compound, source, core-level binding energy [eV]
"Tb (4s, for Tb)", experimental, 398
"Ag (3p1/2, for Ag)", experimental, 604
"Au (4p1/2, for Au)", experimental, 642.9
"S (2p3/2, for S)", experimental, 164.3
"Pt (film, fcc, 4f5/2, C 1s reference at 285.5 eV, for Pt)", experimental, 74.3
"MoS2 (monolayer, 2p3/2, C 1s at 284.8 eV, on SiO2/Si, for S)", experimental, 162.54
"Te (4d, unsplit, for Te)", experimental, 40
"Zr2N2O (film, N 1s, fitted component in mixed oxide-nitride coating, after sputtering, for N)", experimental, 396.6
"W2N (film, fcc, 1s, in W-Si-N film with 2.6 at.% Si, for N)", experimental, 397.2
"LaB6 (1s, relative to Fermi level, for B)", experimental, 188
"NiO (1s, C 1s = 284.6 eV reference, for O)", experimental, 530
"Nd (3d3/2, for Nd)", experimental, 1000